Values from experiment

WO2 (monoclinic) was studied experimentally, and its unit cell equals a = 5.56 Å, b = 4.89 Å, c = 5.66 Å.
As measured, Mn23C6 (cubic) is found to have a unit cell of a = 10.598 Å.
As measured, Nd4Al2O9 is found to have a unit cell of a = 7.725 Å, b = 10.846 Å, c = 11.306 Å.
As measured, Mo3Al2C (β-Mn type, nominal composition) is found to have a unit cell of a = 6.865 Å.
As measured, ZnGeN2 (β-NaFeO2 type, Pbn21 setting, a = 2a_w) is found to have a unit cell of a = 6.44 Å, b = 5.45 Å, c = 5.19 Å.
HoN (Fm-3m, NaCl type) was studied experimentally, and its unit cell equals a = 4.877 Å.
Nd3Fe27.4Ti1.6 (Nd3(Fe,Ti)29 type) was studied experimentally, and its unit cell equals a = 10.65 Å, b = 8.59 Å, c = 9.75 Å.
As measured, Li2B2(O2)2(OH)4 is found to have a unit cell of a = 7.04 Å, b = 7.88 Å, c = 5.085 Å.
(NH4)2ZnCl4 (phase I, normal (paraelectric) orthorhombic, above 406 K) was studied experimentally, and its unit cell equals a = 9.274 Å, b = 7.211 Å, c = 12.62 Å.
ZnGa2Se4 (defect chalcopyrite, structure type marked uncertain, 298 K) was studied experimentally, and its unit cell equals a = 5.496 Å, c = 10.99 Å.
As measured, Hf2Rh (Fd-3m, Ti2Ni type) is found to have a unit cell of a = 12.326 Å.
TiTe (NiAs-type superlattice, superlattice cell) was studied experimentally, and its unit cell equals a = 7.72 Å.
Ca10.132P5.958O27.09H3.258 (hydroxyapatite) was studied experimentally, and its unit cell equals a = 9.417 Å, c = 6.88 Å.
As measured, NiAs3 (chloanthite (Ni-skutterudite)) is found to have a unit cell of a = 8.28 Å.
As measured, Li is found to have a unit cell of a = 3.51 Å.
As measured, Cd3Cu4 (fcc) is found to have a unit cell of a = 25.871 Å.
SrCrO4 was studied experimentally, and its unit cell equals a = 7.08 Å, b = 7.394 Å, c = 6.755 Å.
As measured, Mg2Sn (300 K) is found to have a unit cell of a = 6.75 Å.
As measured, SmFe8Co2Si2 (I4/mmm, ThMn12 type) is found to have a unit cell of a = 8.447 Å, c = 4.742 Å.
As measured, Na3AlF6 (α, cryolite) is found to have a unit cell of b = 5.62 Å, c = 7.82 Å.
CoAsS (cubic, F1 type) was studied experimentally, and its unit cell equals a = 5.56 Å.
BaFe1.39Cr0.61As2 (I4/mmm, powder, ThCr2Si2 type, at about 0.1 GPa, 298 K) was studied experimentally, and its unit cell equals a = 3.97 Å, c = 13.24 Å.
CsCrF4 (P-62m, hexagonal, 298 K) was studied experimentally, and its unit cell equals a = 9.65 Å, c = 3.857 Å.
As measured, Ba8Cu5Si18Ge23 (Pm-3n, type-I clathrate, 298 K) is found to have a unit cell of a = 10.53 Å.